{"formula": "MgZn2 (P63/mmc, MgZn2 type (C14))", "source": "lab-measured", "unit cell": "a = 5.221 Å, c = 8.567 Å"}
{"formula": "NaAlSi3O8 (low-temperature triclinic albite, natural sample)", "source": "lab-measured", "unit cell": "a = 8.156 Å"}
{"formula": "Pu2C3 (in equilibrium with carbon)", "source": "lab-measured", "unit cell": "a = 8.133 Å"}
{"formula": "CeFe4B4 (P4/ncc, tetragonal, approximate)", "source": "lab-measured", "unit cell": "a = 7.1 Å, c = 27.4 Å"}